[experimental] Eu2O3 (cubic, 298.15 K): standard entropy = 140.2 J/(mol K)
[experimental] FeCO3 (298 K): standard entropy = 92.9 J/(mol K)
[experimental] Ba(ClO4)2(H2O)3: standard entropy = 393 J/(mol K)
[experimental] SiO2 (α-cristobalite, 298 K): standard entropy = 43.4 J/(mol K)
[experimental] V2O3 (298 K): standard entropy = 98.32 J/(mol K)
[experimental] CaCO3 (aragonite, 298.15 K): standard entropy = 87.95 J/(mol K)
[experimental] PbO (298 K): standard entropy = 69.45 J/(mol K)
[experimental] ThS (cubic, 298 K): standard entropy = 69.8 J/(mol K)
[experimental] CaMgSiO4 (monticellite, 298 K): standard entropy = 110.5 J/(mol K)
[experimental] Er (P63/mmc, hcp): standard entropy = 73.38 J/(mol K)
[experimental] SrBi2Nb2O9 (298.15 K): standard entropy = 327.2 J/(mol K)
[experimental] Na2MoO4 (cubic, 298 K): standard entropy = 159 J/(mol K)
[experimental] SbI3 (298 K): standard entropy = 216 J/(mol K)
[experimental] Sn (white tin, 298.15 K): standard entropy = 51.18 J/(mol K)
[experimental] KAlSi3O8 (microcline, adjusted for consistency with phase equilibria, 298 K): standard entropy = 214.14 J/(mol K)
[experimental] LiAlSi2O6 (spodumene, 298.15 K): standard entropy = 129.3 J/(mol K)
[experimental] BeSO4 (298 K): standard entropy = 77.91 J/(mol K)
[experimental] VCl3 (298 K): standard entropy = 130.1 J/(mol K)
[experimental] Pu (298.15 K): standard entropy = 50.3 J/(mol K)
[experimental] Y2WO6: standard entropy = 155 J/(mol K)
[experimental] MnS (298 K): standard entropy = 78.24 J/(mol K)
[experimental] UO3 (monoclinic, 298 K): standard entropy = 96.2 J/(mol K)
[experimental] Na2CO3 (298 K): standard entropy = 134.4 J/(mol K)
[experimental] GaTe (298 K): standard entropy = 85.4 J/(mol K)